Values from experiment

In the laboratory, Cu (conductivity, annealed, 293 K) shows a resistivity of 1.72 μΩ cm. In the laboratory, Dy (residual resistivity subtracted, 295 K) shows a resistivity of 90 μΩ cm.